Measured properties

Measurements on KBr (Fm-3m, rocksalt, harmonic high-temperature limit, calorimetric) yield a Debye temperature of 188 K.

Measurements on CuGaS2 (I-42d, limit T to 0 K) yield a Debye temperature of 356 K.

Measurements on Ba8Cu16P30 (powder, type-I clathrate, diffraction) yield a Debye temperature of 375 K.

By experiment, one obtains for Ni (Fm-3m, fcc, calorimetric, 0 K) a Debye temperature of 476 K.

Measurements on Au (from elastic constants, elastic) yield a Debye temperature of 166 K.

By experiment, one obtains for InSb (F-43m, zinc blende, elastic) a Debye temperature of 207 K.

By experiment, one obtains for GeO2 (P42/mnm, rutile, Hill average of single-crystal elastic constants, elastic, 293 K) a Debye temperature of 773.3 K.

By experiment, one obtains for Au (from elastic constants measured near 0 K, elastic) a Debye temperature of 165 K.

By experiment, one obtains for MoC0.5 (β, computed per mole of metal atoms only, calorimetric) a Debye temperature of 492 K.

By experiment, one obtains for Mo (Im-3m, bcc, approximate, calorimetric) a Debye temperature of 380 K.

Measurements on Bi (from low-temperature T^3 heat capacity, calorimetric) yield a Debye temperature of 118 K.

Measurements on O2 (solid, from specific heat at T near half the Debye temperature, calorimetric) yield a Debye temperature of 90 K.